Experimental results

| formula | unit cell, experimental |
|---|---|
| CoFe2O4 (Fd-3m, H1_1 (spinel type)) | a = 8.4 Å |
| Pb(IO3)2 (orthorhombic) | a = 6.09 Å, b = 16.69 Å, c = 5.58 Å |
| LiVO2 (R-3m, α-NaFeO2 type) | a = 2.84 Å, c = 14.7 Å |
| Co3Al2.4Si4.6 (Im-3m, Ge7Ir3 type) | a = 8.072 Å |
| DyRh4B4 (P42/nmc, CeCo4B4 type) | a = 5.302 Å, c = 7.395 Å |
| SrTiO3 (undoped reference crystal) | a = 3.906 Å |
| CsMgF3 (R-3m, 9L perovskite, BaRuO3 type, metastable high-pressure form I) | a = 6.16 Å, c = 22.13 Å |
| Fe (Fm-3m, fcc, high-temperature allotrope) | a = 3.65 Å |